{"formula": "Y2WO6", "source": "measured", "monoclinic angle β [°]": 104}
{"formula": "Te2O5", "source": "measured", "monoclinic angle β [°]": 105}
{"formula": "Fe3(PO4)2(H2O)4 (ludlamite, 4.2 K)", "source": "measured", "monoclinic angle β [°]": 101}
{"formula": "Cs3BAs2 (monoclinic)", "source": "measured", "monoclinic angle β [°]": 111}
{"formula": "TaP2 (NbAs2 type)", "source": "measured", "monoclinic angle β [°]": 119}
{"formula": "Te2MoO7 (α)", "source": "measured", "monoclinic angle β [°]": 96}
{"formula": "VO2 (powder, M1 (monoclinic, MoO2 type), 295 K)", "source": "measured", "monoclinic angle β [°]": 123}
{"formula": "Hg4(NO3)(PO4)(H2O)", "source": "measured", "monoclinic angle β [°]": 91}
{"formula": "Zn2(OH)AsO4(H2O) (legrandite)", "source": "measured", "monoclinic angle β [°]": 104}
{"formula": "AgPb2.40As2Sb3Mn1.60S12 (menchettiite)", "source": "measured", "monoclinic angle β [°]": 90}
{"formula": "Cu6PbO2(SeO3)2Cl5 (allochalcoselite)", "source": "measured", "monoclinic angle β [°]": 119}
{"formula": "In6Se7 (monoclinic, In6Te7 type)", "source": "measured", "monoclinic angle β [°]": 109}
{"formula": "(Lu0.48Y0.52)2SiO5 (Ce-doped, 298 K)", "source": "measured", "monoclinic angle β [°]": 122}
{"formula": "WO2", "source": "measured", "monoclinic angle β [°]": 120}
{"formula": "NaCa2Mg4FeSi6Al2O22(OH)2 (magnesiohastingsite)", "source": "measured", "monoclinic angle β [°]": 106}
{"formula": "Fe1.8Mn0.8Ca0.4(PO4)2 (graftonite)", "source": "measured", "monoclinic angle β [°]": 99}
{"formula": "RbHgSbSe3 (monoclinic)", "source": "measured", "monoclinic angle β [°]": 107}
{"formula": "Na2SO4(H2O)10 (mirabilite, monoclinic)", "source": "measured", "monoclinic angle β [°]": 108}
{"formula": "CaFeSi2O6 (hedenbergite, synthetic end-member)", "source": "measured", "monoclinic angle β [°]": 105}
{"formula": "N2O2 (monoclinic, 98 K)", "source": "measured", "monoclinic angle β [°]": 115}
{"formula": "CaSO4(H2O)2 (gypsum)", "source": "measured", "monoclinic angle β [°]": 99}
{"formula": "Cu6Ag2Pb25Bi26S68 (neyite, alternative cell with c 4160 pm)", "source": "measured", "monoclinic angle β [°]": 97}
{"formula": "Ti(HPO4)2(H2O) (powder, α)", "source": "measured", "monoclinic angle β [°]": 110}
{"formula": "CaAl2Si3O10(H2O)3 (scolecite, Fd setting)", "source": "measured", "monoclinic angle β [°]": 91}